Reported measurements

According to lab measurements, CuMnO2 (crednerite, incongruent (peritectic)) has a melting point of 1150 °C. In the laboratory, Au0.25Cu0.75 (solidus, on cooling) shows a melting point of 920 °C. In the laboratory, CrSi2 shows a melting point of 1460 °C. In the laboratory, NbN (fcc) shows a melting point of 2575 °C. In the laboratory, V shows a melting point of 1895 °C. In the laboratory, Rb shows a melting point of 38.89 °C. According to lab measurements, W0.74Re0.26 has a melting point of 3120 °C. In the laboratory, Pb8As2O13 shows a melting point of 860 °C. According to lab measurements, S (S12) has a melting point of 148 °C. According to lab measurements, Ag (Fm-3m, fcc) has a melting point of 960 °C. According to lab measurements, PbCl2 has a melting point of 496 °C. In the laboratory, Zn (P63/mmc, hcp) shows a melting point of 420 °C. In the laboratory, FeCl3(H2O)6 (hydrate loses water, 6 to 0) shows a melting point of 37 °C. According to lab measurements, K8CaSi10O25 (hexagonal) has a melting point of 946 °C. According to lab measurements, NaF has a melting point of 1012 °C. According to lab measurements, Li3CrO4OH has a melting point of 458 °C. According to lab measurements, Ti2O3 (trigonal) has a melting point of 1839 °C. In the laboratory, BaBiBO4 (melting endotherm; liquidus higher, at 760 C) shows a melting point of 680 °C. According to lab measurements, MnTe (under high vacuum) has a melting point of 1170 °C. In the laboratory, Sb2Se3 (Pnma, orthorhombic) shows a melting point of 618 °C. According to lab measurements, TiRh3 (Pm-3m, L1_2, congruent) has a melting point of 1800 °C. According to lab measurements, POFBr2 has a melting point of -117 °C. According to lab measurements, USi2 (body-centred tetragonal, approximate) has a melting point of 1700 °C. In the laboratory, PuB (incongruent) shows a melting point of 2050 °C. According to lab measurements, K2Cd(CN)4 has a melting point of 450 °C. In the laboratory, Zr shows a melting point of 1855 °C. According to lab measurements, Zn3P2 has a melting point of 1199 °C. According to lab measurements, H2Se has a melting point of -65 °C. In the laboratory, TaC0.88 (cubic, congruent, maximum of the system) shows a melting point of 4000 °C. In the laboratory, Nb3Sn (A15, incongruent, peritectic, A15 phase with about 18 at.% Sn) shows a melting point of 2130 °C. According to lab measurements, HfB2 has a melting point of 3240 °C. According to lab measurements, Ag8SiSe6 has a melting point of 995 °C.